compound & method & bulk plasmon energy [eV] \\
\hline
Mg & experiment & 11 \\
Zn & experiment & 18 \\
YH2 & experiment & 15 \\
Cd (sharp loss peak) & experiment & 9.1 \\
CaF2 (film, valence-electron plasmon, 298 K) & experiment & 17 \\
NaCl & experiment & 16 \\
Tl & experiment & 9.6 \\
BN (hexagonal, pi plasmon peak, not the pi+sigma plasmon) & experiment & 8.2 \\
In (optical, agrees with energy-loss spectrum) & experiment & 12 \\
PbSe & experiment & 15 \\
Cd & experiment & 9.3 \\
Ge & experiment & 16 \\
C (graphite, pi-electron plasmon, small momentum transfer) & experiment & 7.5 \\
SN (film, polymeric (SN)x, all valence electrons, epitaxial film, beam parallel to b) & experiment & 22 \\
GaAs (298 K) & experiment & 16 \\